Laboratory data

## SiC (ceramic, density 3.1 g/cm3, 298 to 1273 K)
Measured results
linear thermal expansion coefficient: 4.3 10⁻⁶/K

## SiO2 (α-quartz, mean over range, in the basal plane, 273 to 673 K)
Measured results
linear thermal expansion coefficient: 18.5 10⁻⁶/K